## La0.8Ca0.2MnO3 (film, epitaxially strained film, from out-of-plane/in-plane strain ratio)
Measured results
Poisson's ratio: 0.38

## MgO (Fm-3m, periclase, isotropic average from single crystal, 298 K)
Measured results
Poisson's ratio: 0.18

## BeO (P63mc, wurtzite, Hill average of single-crystal elastic constants, 298 K)
Measured results
Poisson's ratio: 0.24

## Ni (120 K)
Measured results
Poisson's ratio: 0.29

## Al (120 K)
Measured results
Poisson's ratio: 0.34

## Be (approximate handbook value)
Measured results
Poisson's ratio: 0.027

## Nd (P63/mmc, approximately A3 (hexagonal))
Measured results
Poisson's ratio: 0.31

## Zn (cph)
Measured results
Poisson's ratio: 0.25

## La0.18Y1.82O3 (ceramic, cubic)
Measured results
Poisson's ratio: 0.31

## Si (-S12/S11 from single-crystal elastic constants, along [100], 298 K)
Measured results
Poisson's ratio: 0.28

## KCl (sylvite, isotropic polycrystalline average)
Measured results
Poisson's ratio: 0.27

## C (Fd-3m, diamond, indenter tip)
Measured results
Poisson's ratio: 0.07

## U (α, sigma13, transverse strain along [001], along [100])
Measured results
Poisson's ratio: -0.017

## Al2O3 (ceramic, 99% Al2O3)
Measured results
Poisson's ratio: 0.22

## Mo (Hill average from single-crystal stiffnesses, 300 K)
Measured results
Poisson's ratio: 0.3

## Si ((111) face, face is wafer orientation)
Measured results
Poisson's ratio: 0.26